| compound | unit cell, measured |
|---|---|
| Co2MnSn (Fm-3m, D0_3) | a = 5.991 Å |
| YbP (Fm-3m, NaCl type) | a = 5.555 Å |